Values from experiment

## ZnO (P63mc, wurtzite, 298 K)
Measured results
elastic constant C13: 118 GPa

## NiZr2 (293 K)
Measured results
elastic constant C13: 85.7 GPa

## CaSO4(H2O)2 (gypsum, 298 K)
Measured results
elastic constant C13: 28 GPa

## SiO2 (α-quartz, isothermal, constant field, 298 K)
Measured results
elastic constant C13: 11.66 GPa

## Dy (hexagonal, 298 K)
Measured results
elastic constant C13: 21.8 GPa

## PbMoO4 (tetragonal)
Measured results
elastic constant C13: 52.8 GPa

## Ga (orthorhombic)
Measured results
elastic constant C13: 33 GPa

## KNbO3 (constant electric field, 298 K)
Measured results
elastic constant C13: 182 GPa